{"formula": "ZnS (Raytheon standard grade, 173 K)", "source": "measured", "linear thermal expansion coefficient [10⁻⁶/K]": 4.6}
{"formula": "NaI (298 K)", "source": "measured", "linear thermal expansion coefficient [10⁻⁶/K]": 43.8}
{"formula": "PrSi2 (293 to 873 K)", "source": "measured", "linear thermal expansion coefficient [10⁻⁶/K]": 10.9}
{"formula": "Al (200 K)", "source": "measured", "linear thermal expansion coefficient [10⁻⁶/K]": 19.5}
{"formula": "KCl (NaCl type)", "source": "measured", "linear thermal expansion coefficient [10⁻⁶/K]": 36}
{"formula": "V2GeC (along a)", "source": "measured", "linear thermal expansion coefficient [10⁻⁶/K]": 6.9}
{"formula": "Pr (P63/mmc, α-La type, 298 K)", "source": "measured", "linear thermal expansion coefficient [10⁻⁶/K]": 6.7}
{"formula": "CaMg(CO3)2 (R-3, dolomite, along a, 297 to 973 K)", "source": "measured", "linear thermal expansion coefficient [10⁻⁶/K]": 6.2}
{"formula": "Al(OH)3 (direction of maximum expansion, along -40 deg to [001])", "source": "measured", "linear thermal expansion coefficient [10⁻⁶/K]": 38}
{"formula": "VN0.98 (93 to 300 K)", "source": "measured", "linear thermal expansion coefficient [10⁻⁶/K]": 5.01}
{"formula": "PtSe2 (P-3m1, powder, Cd(OH)2 type, along c, 293 to 556 K)", "source": "measured", "linear thermal expansion coefficient [10⁻⁶/K]": 20}
{"formula": "NaCl (300 K)", "source": "measured", "linear thermal expansion coefficient [10⁻⁶/K]": 40}
{"formula": "SiO2 (tridymite, 293 to 773 K)", "source": "measured", "linear thermal expansion coefficient [10⁻⁶/K]": 15}
{"formula": "CrO2 (tetragonal, in the basal plane, 298 K)", "source": "measured", "linear thermal expansion coefficient [10⁻⁶/K]": 18.79}
{"formula": "Nd (P63/mmc, hcp, in the basal plane)", "source": "measured", "linear thermal expansion coefficient [10⁻⁶/K]": 6.5}
{"formula": "Si3N4 (ceramic, substrate ceramic)", "source": "measured", "linear thermal expansion coefficient [10⁻⁶/K]": 3.8}
{"formula": "Ti (100 K)", "source": "measured", "linear thermal expansion coefficient [10⁻⁶/K]": 4.5}
{"formula": "Ge2S3 (amorphous, glass, below Tg, 300 to 500 K)", "source": "measured", "linear thermal expansion coefficient [10⁻⁶/K]": 10.9}
{"formula": "Ca12Al14O33 (cubic, 273 to 1073 K)", "source": "measured", "linear thermal expansion coefficient [10⁻⁶/K]": 7.6}
{"formula": "Se (along c, 350 K)", "source": "measured", "linear thermal expansion coefficient [10⁻⁶/K]": -10.9}
{"formula": "NaClO3 (499.1 K)", "source": "measured", "linear thermal expansion coefficient [10⁻⁶/K]": 59.69}
{"formula": "MgF2 (mean coefficient)", "source": "measured", "linear thermal expansion coefficient [10⁻⁶/K]": 16}
{"formula": "UO2 (Fm-3m, fluorite, 1073 to 1523 K)", "source": "measured", "linear thermal expansion coefficient [10⁻⁶/K]": 12.6}
{"formula": "Al0.997Zr0.003 (polycrystal, rapidly quenched foil, 1.0 wt% Zr, 573 K)", "source": "measured", "linear thermal expansion coefficient [10⁻⁶/K]": 26.09}